Values from experiment

composition, source, isomer shift [mm/s]
"Cs2TeCl6 (relative to ZnTe, 125Sb(Cu) source, for Te, 78 to 80 K)", lab-measured, 1.73
"YBa2Cu2.95Fe0.05O7 (relative to bcc Fe; component D-3 (Cu2 site); oxygen-loaded at 723 K, oxygen content 7-x, for Fe, 298 K)", lab-measured, 0.27